{"formula": "Bi0.28Na0.28Ba0.14Sr0.21La0.06Ti0.958Zr0.042O3 (ceramic)", "source": "experimental", "breakdown field [kV/cm]": 210}
{"formula": "Ba0.7Bi0.3Ti0.7Sc0.3O3 (ceramic)", "source": "experimental", "breakdown field [kV/cm]": 225}
{"formula": "BN (ceramic, hexagonal)", "source": "experimental", "breakdown field [kV/cm]": 950}
{"formula": "PbZrO3 (film, perovskite, about 260 nm thick film)", "source": "experimental", "breakdown field [kV/cm]": 492}
{"formula": "BeO (ceramic, typical substrate value)", "source": "experimental", "breakdown field [kV/cm]": 100}
{"formula": "(Bi0.2Na0.2K0.2Ba0.2Ca0.2)TiO3 (ceramic)", "source": "experimental", "breakdown field [kV/cm]": 129}
{"formula": "AgNb0.85Ta0.15O3 (ceramic)", "source": "experimental", "breakdown field [kV/cm]": 240}
{"formula": "(Ba0.7Sr0.3)0.995Nd0.005Ti0.99Mn0.01O3 (ceramic, 91-98% dense, from P-E loops at 10 Hz, 298 K)", "source": "experimental", "breakdown field [kV/cm]": 111}
{"formula": "Na0.5Bi0.5TiO3 (ceramic, approximate, undoped)", "source": "experimental", "breakdown field [kV/cm]": 100}
{"formula": "(Bi0.2Na0.2K0.2La0.2Sr0.2)TiO3 (ceramic)", "source": "experimental", "breakdown field [kV/cm]": 180}
{"formula": "K0.425Na0.425Sr0.15Nb0.85Ti0.15O3 (ceramic, relaxor ferroelectric bulk ceramic)", "source": "experimental", "breakdown field [kV/cm]": 400}
{"formula": "Sm0.03Ag0.91NbO3 (ceramic)", "source": "experimental", "breakdown field [kV/cm]": 290}